## Sm0.7Tm0.3S (film, polycrystalline film, metallic golden state, x approximate)
Lab-measured results
unit cell: a = 5.86 Å

## Cu0.7TiS2 (R-3m)
Lab-measured results
unit cell: a = 3.439 Å, c = 18.9 Å

## FeS (P63/mmc, NiAs type)
Lab-measured results
unit cell: a = 3.45 Å, c = 5.77 Å

## Ca3GeO5 (triclinic)
Lab-measured results
unit cell: a = 12.43 Å, b = 7.24 Å, c = 25.5 Å